Task: give the experimental result for SrFe12O19 (M-type hexagonal ferrite).
Answer: Curie temperature 735 K

Q: What Curie temperature has been measured for CoCr0.175Ga0.825 (quenched)?
A: 148 K.

Q: What Curie temperature has been measured for Gd2Fe14B (tetragonal R2Fe14B)?
A: 661 K.

Task: give the experimental result for Tb2CrSbO7.
Answer: Curie temperature 15 K

Q: What Curie temperature has been measured for UAs0.4Se0.6?
A: 170 K.

Task: give the experimental result for Dy0.8Ho0.2Al2 (in 19 kOe field).
Answer: Curie temperature 66 K

Task: give the experimental result for Eu3Fe5O12 (Ia-3d, garnet, ferrimagnetic ordering, listed as Neel temperature).
Answer: Curie temperature 570 K

Q: What Curie temperature has been measured for Lu2Fe17C2.5 (P63/mmc, Th2Ni17 type, C content approximate)?
A: 657 K.

Q: What Curie temperature has been measured for Fe3GeTe2 (bulk)?
A: 180 K.

Task: give the experimental result for Ba4Co2Fe36O60 (U-type).
Answer: Curie temperature 707 K

Q: What Curie temperature has been measured for Ca2CrWO6?
A: 160 K.

Task: give the experimental result for Nd0.5Sr0.5MnO3 (charge-ordered below 158 K).
Answer: Curie temperature 255 K

Q: What Curie temperature has been measured for La0.5Sm0.1Sr0.4MnO3?
A: 310 K.

Task: give the experimental result for FePd (tetragonal).
Answer: Curie temperature 760 K

Q: What Curie temperature has been measured for Fe3O4 (Fd-3m, spinel)?
A: 858 K.

Q: What Curie temperature has been measured for Sm2Fe23B3 (I-43d)?
A: 663 K.

Q: What Curie temperature has been measured for DyNi0.20Al1.80?
A: 83 K.

Q: What Curie temperature has been measured for MnNi3 (disordered fcc, atomically disordered alloy)?
A: 132 K.

Q: What Curie temperature has been measured for YbFe2?
A: 543 K.

Q: What Curie temperature has been measured for Gd0.6Y0.4?
A: 84 K.

Q: What Curie temperature has been measured for Er (transition from antiferromagnetic to ferromagnetic)?
A: 19.6 K.

Q: What Curie temperature has been measured for Sr0.9Pr0.1Fe10Al2O19 (P63/mmc, M-type hexaferrite)?
A: 622 K.

Q: What Curie temperature has been measured for Bi2CuMnO6 (double perovskite)?
A: 340 K.

Q: What Curie temperature has been measured for Ho (to conical ferromagnetic, from antiferromagnetic phase)?
A: 20 K.